Experimental results

Experiments find that SiC (3C, indirect, 298 K) has a band gap of 2.4 eV. Experiments find that Al2O3 (film, CVD film on GaN, XPS and XAS) has a band gap of 7.6 eV. Experiment gives ZnSe (cubic, direct, fit extrapolated to 0 K, 0 K) a band gap of 2.8 eV. Experiment gives Sb2Te3 (300 K) a band gap of 0.3 eV. Experiments find that ZnTe (F-43m, zincblende, 0 K) has a band gap of 2.4 eV. Experiments find that NaCl (approximate value) has a band gap of 9.0 eV. Experiment gives InP (approximate fundamental band edge, n-type) a band gap of 1.4 eV. Experiment gives C (diamond, natural diamond) a band gap of 5.5 eV. Experiment gives PbSe a band gap of 0.3 eV. Experiments find that Ag2Se (orthorhombic) has a band gap of 0.1 eV. Experiments find that CuIn3Se5 (ordered vacancy compound) has a band gap of 1.2 eV. Experiments find that Si3N4 (amorphous, film, LPCVD at 700-800 C, contains 4-8 at% H, LPCVD film) has a band gap of 5.0 eV.